{"formula": "InAs (at helium temperature, 4 K)", "source": "lab-measured", "zone-centre LO phonon [THz]": 7.294}
{"formula": "SiC", "source": "lab-measured", "zone-centre LO phonon [THz]": 29.15}
{"formula": "Ge (degenerate LO and TO at zone centre)", "source": "lab-measured", "zone-centre LO phonon [THz]": 9.02}
{"formula": "CdSe", "source": "lab-measured", "zone-centre LO phonon [THz]": 6.52}
{"formula": "InSb", "source": "lab-measured", "zone-centre LO phonon [THz]": 6}
{"formula": "MgO (Fm-3m, film, rock salt, 300 K)", "source": "lab-measured", "zone-centre LO phonon [THz]": 21.52}
{"formula": "C (diamond)", "source": "lab-measured", "zone-centre LO phonon [THz]": 39.96}